Experimental results

W (annealed) was studied experimentally, and its density equals 19300 kg/m³.
As measured, BeO (hexagonal 6mm) is found to have a density of 3010 kg/m³.
As measured, SiO2 (amorphous, optical fiber, typical value) is found to have a density of 2200 kg/m³.
B4C (ceramic, nominally full-density ceramic, about 99.4% of theoretical) was studied experimentally, and its density equals 2510 kg/m³.